Values from experiment

composition	electron mobility (lab-measured) [cm²/(V s)]
Bi (4.5e+17 carriers per cm³, high purity, largest in-plane tensor component, in the basal plane, 77 K)	640000
GaAs (7e+14 carriers per cm³, n-type, vapour phase grown, 300 K)	8600
CdTe (highest value obtained, drift, 300 K)	1050
InP (300 K)	5400
Cd0.5Hg0.5Te (3e+14 carriers per cm³, n-type, undoped, THM-grown, 77 K)	20000
Ga2Se3 (α)	10
ZnS (cubic, 300 K)	165
PtSb2 (77 K)	3700
PbSe	1050
In2O3 (film, 8e+20 carriers per cm³, doped with 4 mol% SnO2, electron-beam evaporated, approximate value)	30
ZnO (Hall, 580 K)	60
Hg0.791Cd0.209Te (film, 9.1e+14 carriers per cm³, n-type, Hg-annealed epilayer, Hall, 77 K)	217000
AlN (film, n-type, Si-doped heteroepilayer on SiC, maximum, 300 K)	242
Sr8Al6Ga10Si30 (4.6e+21 carriers per cm³, type I clathrate, 298 K)	6.7
In2O3 (Ia-3, bixbyite, n-type, flux grown, maximum observed, Hall, 298 K)	100
In2O3 (film, 8.8e+20 carriers per cm³, Sn-doped (ITO), CVD, Hall)	43
GaAs (1.6e+17 carriers per cm³, n-type, irradiated 24 h, annealed, Hall, 298 K)	4600
SiC (R3m, 1e+17 carriers per cm³, 15R, 600 K)	80
ZnO (approximate value, n-type)	100
Si (1e+18 carriers per cm³, n-type, low field)	230
Al0.22Ga0.78As (film, 8.8e+15 carriers per cm³, MBE, Si-doped, grown at 780 C, V/III 2.3, Hall, 298 K)	3520
Al0.32In0.68N (film, 2.5e+20 carriers per cm³, unintentionally doped, on sapphire, Hall)	3.2
PbS (300 K)	575
GaN (P63mc, film, 2e+19 carriers per cm³, wurtzite, unintentionally doped n-type, poor-quality epitaxial film on gamma-Al2O3/Si(001), Hall, 298 K)	17